Values from experiment

- PtSe2 (CdX2 type, for Pt-Se): bond length (measured) 2.513 Å
- Si3N4 (amorphous, film, deposited at 900 C, for Si-N): bond length (measured) 1.74 Å
- SiO2 (α-quartz, mean Si-O distance in the silicate tetrahedra, for Si-O): bond length (measured) 1.609 Å
- CuAlO2 (delafossite, shortest Cu-Cu distance in the layer, not the Cu-O bond, for Cu-Cu): bond length (measured) 2.86 Å
- K2MnF3SO4 (Pbcn, terminal O(2), for S-O): bond length (measured) 1.465 Å
- Sc2Fe3Si5 (P4/mnc, Sc2Fe3Si5 type, shortest Fe-Fe distance, for Fe-Fe): bond length (measured) 2.64 Å
- SiSe2 (tetrahedral metal coordination, for Si-Se): bond length (measured) 2.275 Å
- TaSe3 (chains with intermediate Se-Se bond, for Se-Se): bond length (measured) 2.576 Å
- GePd2 (P-62m, Fe2P type, shortest, for Pd-Ge): bond length (measured) 2.47 Å
- Sc (to 6 neighbours in adjacent layers, for Sc-Sc, 298 K): bond length (measured) 3.254 Å
- TiMn2 (P63/mmc, MgZn2 type, for Mn-Mn): bond length (measured) 2.37 Å
- Ag3Mn2Pb4Sb7As4S24 (P21/c, oyonite, shortest at pure Sb site M5, for Sb-S, 293 K): bond length (measured) 2.476 Å
- NdFeO3 (Pnma, shortest of three Fe-O distances, for Fe-O): bond length (measured) 2.004 Å
- Fe2O3 (β, Mn2O3 type, for Fe-O): bond length (measured) 2.01 Å
- Na2Co(SO4)2(H2O)4 (P21/c, cobalt blödite, mean, for Na-O): bond length (measured) 2.43 Å
- Ba2BiDyO6 (Fm-3m, ordered perovskite, for Bi-O): bond length (measured) 2.09 Å